Reported measurements

- MnBi: Curie temperature (lab-measured) 628 K
- Gd: Curie temperature (lab-measured) 294 K
- Sr1.85Na0.07FeMoO6 (I4/m, polycrystal, double perovskite, tetragonal I4/m, 85.18% Fe/Mo order, Na content by ICP): Curie temperature (lab-measured) 420 K
- Fe0.764Al0.236 (13 mass% Al): Curie temperature (lab-measured) 673 K
- La0.765Pr0.085K0.15MnO3: Curie temperature (lab-measured) 225 K
- La(Fe0.90Si0.10)13H1.1 (first-order transition): Curie temperature (lab-measured) 287 K
- GdRhSi (Pnma, TiNiSi type): Curie temperature (lab-measured) 100 K
- Tb (to basal plane ferromagnet): Curie temperature (lab-measured) 220 K